Experimental results

compound & method & density [g/cm³] \\
\hline
WSi2 & experiment & 9.86 \\
Co3(AsO4)2(H2O)8 (288 K) & experiment & 3.178 \\
BN (hexagonal) & experiment & 2.25 \\
Th (initial density of shock-wave samples) & experiment & 11.68 \\
USiO4 (I41/amd, coffinite) & experiment & 7.185 \\
Ca (Im-3m, γ, bcc (A2), 773 K) & experiment & 1.483 \\
CdSe (P63mc) & experiment & 5.653 \\
Au (coined, 273 K) & experiment & 19.32 \\
Cr5Si3 (tetragonal, from X-rays) & experiment & 5.9 \\
Cu(NO3)2(H2O)3 (C2/c, 298 K) & experiment & 2.32 \\
CeCO3F (bastnaesite) & experiment & 4.78 \\
K2Ca(CO3)2 (fairchildite) & experiment & 2.446 \\
(NH4)2S2O3 & experiment & 1.64 \\
Na2SO3(H2O)7 (P21/c, X-ray density) & experiment & 1.588 \\
Ca3SiO5 (hexagonal) & experiment & 3.224 \\
Sn (white tin (β, tetragonal)) & experiment & 7.29 \\
Mg(BH4)2 (Fddd, β) & experiment & 0.76 \\
KTiOAsO4 (orthorhombic) & experiment & 3.45 \\
BaMnO3 (P63/mmc, β, hexagonal) & experiment & 6.11 \\
TiO2 (I41/amd, anatase, theoretical density) & experiment & 3.84 \\
CaSO4(H2O)2 (gypsum) & experiment & 2.31 \\
NaGaO2 (Pna21, β-NaFeO2 type) & experiment & 3.91 \\
Sn (293 K) & experiment & 7.285 \\
BeMg3Al8O16 (taaffeite) & experiment & 3.61 \\
Nb3Si & experiment & 7.8 \\
NaNO3 (trigonal) & experiment & 2.26 \\
Zn2(PO4)(OH) (P-1, tarbuttite, calculated from X-ray cell) & experiment & 4.19 \\
NaMnSb (P4/nmm, Cu2Sb type, measured density) & experiment & 4.39 \\
Zn(NH3)2Br2 & experiment & 2.841 \\
TlAl(SeO4)2(H2O)12 (alum) & experiment & 2.531 \\
CaSO4 (Cmcm, anhydrite, from specific gravity) & experiment & 3 \\
Ni3Se4 (Fd-3m, trüstedtite) & experiment & 6.65 \\